Reported measurements

[measured] Ni11As8 (at 546 nm, maucherite, R1, lower principal reflectance, in air): reflectance = 48.5 %
[measured] SiC ((0001) face, at 589 nm, 298 K): reflectance = 20.3 %
[measured] K (at 254 nm): reflectance = 2.6 %
[measured] Cr (at 357 nm, polished surface): reflectance = 41 %
[measured] CdTe (at 1000 nm, wavelength approximate): reflectance = 22.8 %
[measured] Sb (at 546 nm, native antimony, R2, higher principal reflectance, in air): reflectance = 77.9 %
[measured] Fe2O3 (at 589 nm, hematite, minimum of anisotropic reflectance): reflectance = 24 %
[measured] PtS (cooperite, natural mineral, in air): reflectance = 39 %
[measured] PbTe (altaite, green light, in air): reflectance = 70.5 %
[measured] PdCuBiS3 (Pnma, at 589 nm, malyshevite, R1 polarisation): reflectance = 37 %
[measured] Mg (film, at 491.6 nm): reflectance = 80.5 %
[measured] Ag (at 4000 nm): reflectance = 99 %
[measured] Au (film, at 750 nm, freshly evaporated mirror coating): reflectance = 97.4 %
[measured] Ni (at 589.3 nm): reflectance = 62 %
[measured] SrSO4 (at 22000 nm, celestine, along a): reflectance = 5.41 %
[measured] InP (F-43m, at 826.6 nm, zincblende, calculated from measured n and k): reflectance = 30.5 %